Mo2C by measurement -> Vickers hardness 1550 kgf/mm²
MoS2 (molybdenite) by measurement -> Vickers hardness 20 kgf/mm²